## LiF (cubic, 293 K)
Experimental results
density: 2.6 g/cm³

## (ZrO2)0.668(Yb2O3)0.332
Experimental results
density: 7.6 g/cm³